By experiment, one obtains for LiH(HSO4)2(H2SO4)2 (mean S-OH, protonated O, H2SO4 tetrahedra, for S-O) a bond length of 1.535 Å. Measurements on NbO2 (I41/a, low-temperature tetragonal (distorted rutile), Nb(2)-O(3'), for Nb-O) yield a bond length of 2.23 Å. By experiment, one obtains for SrO (Fm-3m, rock-salt, for Sr-O) a bond length of 2.572 Å. By experiment, one obtains for SiO2 (rutile type, the four equal bonds of the octahedron, for Si-O) a bond length of 1.757 Å. By experiment, one obtains for (NH4)2Mn(SO4)2(H2O)6 (P21/c, Tutton salt, shortest of three metal-water distances (M-O9), for Mn-O) a bond length of 2.15 Å. By experiment, one obtains for Am (Fm-3m, ccp, for Am-Am, 295 K) a bond length of 3.461 Å. By experiment, one obtains for FeF3 (P6/mmm, hexagonal tungsten bronze, for Fe-F, along c, 4.2 K) a bond length of 1.906 Å. By experiment, one obtains for SnF2 (β, shortest of several unequal bonds, for Sn-F) a bond length of 1.89 Å. By experiment, one obtains for KAlSi3O8 (C2/m, sanidine, mean of disordered T2 site, for (Si,Al)-O) a bond length of 1.642 Å. By experiment, one obtains for Ba0.5La0.5FeO2.995 (Pm-3m, cubic perovskite, A site shared by Ba and La, for Ba-O) a bond length of 2.78 Å. By experiment, one obtains for B (tetragonal, bonds formed by interstitial B atoms, for B-B) a bond length of 1.62 Å. Measurements on Fe3S4 (Fd-3m, powder, greigite, octahedral site, for Fe-S) yield a bond length of 2.47 Å. By experiment, one obtains for Ru (out-of-plane neighbours, for Ru-Ru) a bond length of 2.64 Å. Measurements on LiGaO2 (natural (wurtzite-derived), average of four bonds, experimental crystal structure, for Ga-O) yield a bond length of 1.839 Å. By experiment, one obtains for RbMnBr3 (P63/mmc, CsNiCl3 type, approximate value, for Mn-Br) a bond length of 2.64 Å. Measurements on Cs2As2F10O (for As-F) yield a bond length of 1.74 Å.